Laboratory data

[experimental] LiH3(SeO3)2 (tensor component eps33, along c, 298 K): static permittivity = 46
[experimental] Ba21Nb16TiO63 (ceramic, at microwave frequency): static permittivity = 43